Experimental results

Experiments find that Ge (for Zn, 1123 K) has a diffusion coefficient of 6e-12 cm²/s.

Experiment gives Sn (for Sn, along c, 443 K) a diffusion coefficient of 1.81e-12 cm²/s.

Experiment gives Si (effective, concentration-independent profile tail, surface concentration 7.1e19 cm-3, for P, 1173 K) a diffusion coefficient of 1.6e-13 cm²/s.

Experiments find that Fe (γ, for O, 1173 K) has a diffusion coefficient of 2e-07 cm²/s.

Experiments find that SrTiO3 (for O, 1073 K) has a diffusion coefficient of 6e-11 cm²/s.

Experiments find that Ti (for C, 1111 K) has a diffusion coefficient of 1.3e-08 cm²/s.

Experiment gives Li13Sn5 (chemical diffusion coefficient (not self-diffusion), maximum within phase's composition range, for Li, 688 K) a diffusion coefficient of 0.00076 cm²/s.

Experiments find that Ag0.665Au0.134Pd0.204 (ternary interdiffusion coefficient, direct term, Ag as dependent component, for Pd, 1313 K) has a diffusion coefficient of 6.74e-09 cm²/s.

Experiment gives GaSb (F-43m, zinc blende, for Se, 923 K) a diffusion coefficient of 1.37e-10 cm²/s.

Experiments find that Zn2SiO4 (for Zn, 1582 K) has a diffusion coefficient of 3.6e-11 cm²/s.

Experiments find that Cu (for Cu, 973 K) has a diffusion coefficient of 4.06e-12 cm²/s.

Experiments find that CdTe (slow (substitutional) component, Te-saturated, for Li, 300 K) has a diffusion coefficient of 1.5e-11 cm²/s.

Experiments find that CoO (self-diffusion, metal-deficient Co1-yO, for Co, 1273 K) has a diffusion coefficient of 1.9e-09 cm²/s.

Experiment gives Fe (austenite, 4 at% C, for C, 1273 K) a diffusion coefficient of 5.63e-07 cm²/s.

Experiments find that Cu0.991In0.009 (intrinsic diffusion coefficient, for In, 1005 K) has a diffusion coefficient of 1.5e-10 cm²/s.

Experiments find that CdTe (interdiffusion, chalcogen saturated, extrapolated to pure compound, for Hg, 723 K) has a diffusion coefficient of 1e-14 cm²/s.